Measured properties

Task: give the experimental result for MgO (Fm-3m, rock salt, adiabatic, from single-crystal elastic constants, 298 K).
Answer: bulk modulus 162.26 GPa

Task: give the experimental result for Y2O3.
Answer: bulk modulus 145 GPa

Task: give the experimental result for Mg3Al2(SiO4)3 (Ia-3d, pyrope garnet, adiabatic).
Answer: bulk modulus 176.6 GPa

Task: give the experimental result for ZnS (F-43m, zincblende).
Answer: bulk modulus 76 GPa

Task: give the experimental result for Fe (isothermal).
Answer: bulk modulus 168.3 GPa

Q: What bulk modulus has been measured for CsAl(SO4)2(H2O)12 (cubic, adiabatic, from single-crystal constants, 298 K)?
A: 20.64 GPa.

Task: give the experimental result for MnTiO3 (R3c, LiNbO3 structure (MnTiO3-II), isothermal, K' assumed 4).
Answer: bulk modulus 158 GPa

Task: give the experimental result for KBr (Fm-3m, NaCl type, mean cation polyhedral modulus, equals crystal's by symmetry).
Answer: bulk modulus 15.2 GPa

Task: give the experimental result for GeO2 (P42/mnm, rutile structure, adiabatic, 298 K).
Answer: bulk modulus 257.6 GPa

Q: What bulk modulus has been measured for Mg2SiO4 (Fd-3m, ringwoodite, adiabatic, aggregate average)?
A: 184 GPa.

Task: give the experimental result for Fe2TiO4 (spinel).
Answer: bulk modulus 147 GPa

Task: give the experimental result for EuMnO3 (Pnma, powder, orthorhombic distorted perovskite, Birch-Murnaghan fit to 54.4 GPa, 298 K).
Answer: bulk modulus 185 GPa